| compound | refractive index, measured |
|---|---|
| SiC (trigonal, 293 K) | 2.7 |
| GaAs (at 1600 nm) | 3.4 |
| GaP (at 1800 nm) | 3 |
| ZnSe (at 8000 nm) | 2.4 |
| Al23O27N5 (Fd-3m, ceramic, at 589 nm, spinel (gamma-AlON)) | 1.8 |
| CsI (emission peak 420 nm) | 1.8 |
| La2O3 (film, at 2000 nm) | 1.9 |
| KZr2(PO4)3 (at 589 nm, least principal value) | 1.7 |
| Si (at 1550 nm, 750 K) | 3.6 |
| Na2SiO3(H2O)8 (at 589 nm, greatest principal value) | 1.5 |
| Ba2NaNb5O15 (at 457.9 nm, greatest principal value) | 2.4 |
| LiClO3 (at 589 nm, cubic) | 1.6 |
| Cs2Ni(SO4)2(H2O)6 (at 656 nm, middle principal value) | 1.5 |
| CaTiO3 (at 589 nm, perovskite, orthorhombic, single value for biaxial mineral) | 2.4 |
| CaFeSi2O6 (at 589 nm, hedenbergite, least principal value) | 1.7 |
| TiO2 (film, at 400 nm, deposited on substrate at 300 C, 298 K) | 2.7 |